Experimental results

AlB2 (P6/mmm, AlB2 type, for B-B) | measured | bond length 1.75 Å
Li6WN4 (P42/nmc, fluorite-derived, mean over 4 neighbours, for W-N) | measured | bond length 1.91 Å
LiB3O5 (Pna21, shortest of four Li-O distances, for Li-O) | measured | bond length 1.997 Å
K2ReCl6 (Fm-3m, J1_1 type, for Re-Cl) | measured | bond length 2.353 Å
Rb2O (Fm-3m, anti-fluorite, for Rb-O) | measured | bond length 2.925 Å
Al2Ge2O7 (C2/c, shortest in AlO5 bipyramid, for Al-O) | measured | bond length 1.748 Å
LaOCuS (P4/nmm, for La-S) | measured | bond length 3.253 Å
TiSe2 (CdX2 type, for Ti-Se) | measured | bond length 2.554 Å